[measured] KI ((001) face, extrapolated to 0 K, 0 K): surface energy = 0.139 J/m²
[measured] MgO (Fm-3m, (100) face, periclase, 298 K): surface energy = 1.2 J/m²
[measured] NaCl (fracture surface energy, in liquid nitrogen, 77 K): surface energy = 0.3 J/m²
[measured] LiF (fracture surface energy, in liquid N2, 77 K): surface energy = 0.4 J/m²
[measured] Si ((111) face): surface energy = 1.14 J/m²
[measured] CaCO3 ((101) face, low temperature): surface energy = 0.23 J/m²
[measured] MgO (fracture surface energy by cleavage, in liquid N2, 77 K): surface energy = 1.5 J/m²
[measured] MgO ((100) face, 77 K): surface energy = 1.2 J/m²
[measured] MgO ((100) face, 298 K): surface energy = 1.2 J/m²
[measured] LiF: surface energy = 0.34 J/m²
[measured] GaAs ((110) face, fracture surface energy): surface energy = 0.76 J/m²
[measured] NaCl (298 K): surface energy = 0.227 J/m²
[measured] NaCl (experimental): surface energy = 0.3 J/m²